Measured properties

Experiments find that ZnS (P63mc, α, wurtzite, in the basal plane) has an electron mobility of 165 cm²/(V s).
Experiments find that InP (4.4e+15 carriers per cm³, undoped n-type, compounded in PBN crucible, Hall, 300 K) has an electron mobility of 4400 cm²/(V s).
Experiments find that S (orthorhombic, thermally activated hopping, drift, 298 K) has an electron mobility of 0.0006 cm²/(V s).
Experiment gives Si (high-purity n-type, before irradiation, Hall, 300 K) an electron mobility of 1200 cm²/(V s).
Experiments find that ZnO (film, 4.4e+19 carriers per cm³, n-type, hydrogen-doped, RF sputtered film, Hall) has an electron mobility of 47 cm²/(V s).
Experiments find that GaN (film, 1.4e+17 carriers per cm³, isoelectronic In-doped, n-type, TMIn flow 14 umol/min, on sapphire, Hall) has an electron mobility of 547 cm²/(V s).
Experiments find that Bi2Te3 (n-type, more lightly doped, in the basal plane, Hall, 77 K) has an electron mobility of 8900 cm²/(V s).
Experiments find that CdSnAs2 (298 K) has an electron mobility of 25000 cm²/(V s).
Experiment gives Al0.67Ga0.33N (film, 1.9e+14 carriers per cm³, undoped, n-type, before hydrogen plasma treatment) an electron mobility of 19.1 cm²/(V s).
Experiment gives C (Fd-3m, diamond, n-type, Hall, 298 K) an electron mobility of 2200 cm²/(V s).
Experiments find that SiC (F-43m, 3C, 300 K) has an electron mobility of 890 cm²/(V s).
Experiments find that Ga2O3 (β) has an electron mobility of 184 cm²/(V s).
Experiment gives ZnO (melt-grown, Hall, 100 K) an electron mobility of 430 cm²/(V s).
Experiment gives Ga2O3 (β, highest measured value, melt-grown, Hall) an electron mobility of 172 cm²/(V s).
Experiment gives SnO2 (298 K) an electron mobility of 160 cm²/(V s).
Experiments find that Ga2O3 (R-3c, film, α (corundum), Sn-doped, 1e17-1e20 cm-3, Mist-CVD film) has an electron mobility of 65 cm²/(V s).
Experiment gives Ga0.47In0.53As (film, 1.1e+16 carriers per cm³, undoped n-type epitaxial layer on InP, nearly lattice matched, Hall, 77 K) an electron mobility of 21000 cm²/(V s).
Experiment gives BP (298 K) an electron mobility of 10 cm²/(V s).
Experiment gives Ga0.27In0.73P0.40As0.60 (F-43m, zincblende, n-type, donor density 1e16 cm-3, 300 K) an electron mobility of 6300 cm²/(V s).
Experiments find that GaN (film, 5e+16 carriers per cm³, unintentionally doped n-type, approximate, Hall, 300 K) has an electron mobility of 650 cm²/(V s).
Experiment gives Ga2O3 (3.1e+18 carriers per cm³, β, optical mobility from plasma broadening, taking m*=0.28; n-type, Sn-doped, along b) an electron mobility of 44 cm²/(V s).
Experiment gives In2O3 (film, 2e+20 carriers per cm³, Zr-doped, about 1 at.% Zr, epitaxial on YSZ, approximate, read from a figure) an electron mobility of 75 cm²/(V s).
Experiments find that Si (approximate, low field, 298 K) has an electron mobility of 1400 cm²/(V s).
Experiments find that Ni (Hall, 298 K) has an electron mobility of 8.47 cm²/(V s).